compound, source, unit cell
Ni5As2 (hexagonal), experimental, "a = 6.8 Å, c = 12.48 Å"
"TiO (α (monoclinic), A2/m cell setting, 298 K)", experimental, "a = 5.86 Å, b = 9.34 Å, c = 4.14 Å"